Values from experiment

Measurements on YBa2Cu3O6.2 (powder) yield a unit cell of a = 3.86 Å, b = 3.87 Å, c = 11.75 Å.

By experiment, one obtains for Ca10(SiO4)3(SO4)3Cl2 (powder, hexagonal) a unit cell of a = 9.67 Å, c = 6.85 Å.

Measurements on AuBe (P213, FeSi type (B20)) yield a unit cell of a = 4.67 Å.

By experiment, one obtains for CuInS0.5Se1.5 (film, chalcopyrite, sphalerite subcell, spray-pyrolysed) a unit cell of a = 5.7 Å.

Measurements on Mn (Fm-3m, γ, fcc, 1373 K) yield a unit cell of a = 3.86 Å.

By experiment, one obtains for ZrSi (orthorhombic) a unit cell of b = 3.79 Å.

Measurements on Ca2Al2SiO7 (S5_3) yield a unit cell of c = 5.09 Å.

Measurements on NdCo4B4 (298 K) yield a unit cell of a = 7.07 Å.

By experiment, one obtains for Mg2Th (Fd-3m, C15 Cu2Mg type, high-temperature phase) a unit cell of a = 8.57 Å.

By experiment, one obtains for IrSn1.5S1.5 (skutterudite, pseudocubic cell) a unit cell of a = 8.71 Å.

Measurements on Ti2Cr0.88Ir3.12B3 (298 K) yield a unit cell of a = 8.6 Å, b = 15 Å, c = 3.23 Å.

By experiment, one obtains for CsHgCl3 (perovskite (E2_1), indexed as cubic perovskite type) a unit cell of a = 5.45 Å.

By experiment, one obtains for Pb4Dy6(SiO4)6(OH)2 (P63/m, apatite) a unit cell of a = 9.7 Å, c = 6.9 Å.

By experiment, one obtains for NaSn0.5Mn0.5S2 (trigonal) a unit cell of a = 3.71 Å, c = 20 Å.

By experiment, one obtains for PbBAsO5 a unit cell of a = 7.12 Å, c = 6.93 Å.

Measurements on La26B8O51 (monoclinic La26B8O51 type) yield a unit cell of a = 6.93 Å, b = 12.93 Å, c = 14.54 Å.

By experiment, one obtains for Na4(AlSiO4)3Cl (sodalite) a unit cell of a = 8.87 Å.

By experiment, one obtains for Cs4U(NCS)8 (P4/n) a unit cell of a = 11.96 Å, c = 11.17 Å.

By experiment, one obtains for Ru2Ge3 (tetragonal) a unit cell of a = 5.71 Å.

Measurements on PuC (Fm-3m, NaCl type) yield a unit cell of a = 4.98 Å.

By experiment, one obtains for Ag0.93Cu1.07S (stromeyerite, orthorhombic) a unit cell of a = 4.07 Å, b = 6.63 Å, c = 7.97 Å.

Measurements on NaAlSi3O8 (high albite) yield a unit cell of a = 8.16 Å.

By experiment, one obtains for YAlO3 (orthorhombic) a unit cell of a = 5.18 Å, b = 5.31 Å, c = 7.36 Å.

By experiment, one obtains for RuAs2 (loellingite, 298 K) a unit cell of c = 2.97 Å.

Measurements on Ni0.1Zn1.9TiO4 (Fd-3m, spinel) yield a unit cell of a = 8.46 Å.

Measurements on MgMn2O4 (powder, tetragonally distorted spinel, degree of inversion about 20%) yield a unit cell of a = 8.07 Å, c = 9.28 Å.

Measurements on KCeF4 (Fm-3m, CaF2 type (C1)) yield a unit cell of a = 5.89 Å.

Measurements on AlAsO4 yield a unit cell of a = 5.06 Å.

Measurements on CoS (P63/mmc, NiAs type) yield a unit cell of a = 3.37 Å, c = 5.17 Å.

By experiment, one obtains for Th2N3 (P-3m1, D5_2 type) a unit cell of a = 3.88 Å, c = 6.19 Å.

Measurements on Np (orthorhombic, 298 K) yield a unit cell of a = 4.72 Å, b = 4.89 Å, c = 6.66 Å.

Measurements on RbReO4 (I41/a, H0_4 type) yield a unit cell of a = 5.81 Å, c = 13.2 Å.